formula, source, superconducting temperature [K]
"Ti0.694Zr0.306 (P63/mmc, α (hcp))", experimental, 1.1
La0.78Ga0.22 (amorphous), experimental, 3.9
"FeSe0.974 (powder, approximate value)", experimental, 8
DyBa2Cu3O7 (Dy-123), experimental, 95
LaFePO (undoped), experimental, 4
Ta11Mo29W5Re35Ru20 (tetragonal), experimental, 5.3
Li0.9Mo6O17, experimental, 1.9
"Ta5Nb35Hf20Re10Ti30 (Im-3m, bcc, arc-melted, nominal composition)", experimental, 4.4
Re0.6W0.4 (σ-phase), experimental, 4.9
"MoN (Fm-3m, film, NaCl type)", experimental, 12
"Tl2Ba2CaCu2O8 (film, Tl-2212, epitaxial film on CeO2-buffered sapphire)", experimental, 103
"NbC0.845 (Fm-3m, B1, disordered)", experimental, 2.4
"BiNb3 (high-pressure, high-temperature material)", experimental, 3
"(TaNb)0.7(HfZrTi)0.5 (polycrystal, approximate, as-cast bulk alloy)", experimental, 7
Sr0.9La0.1CuO2 (infinite-layer), experimental, 42
(La0.92Na0.08)2CuO4, experimental, 40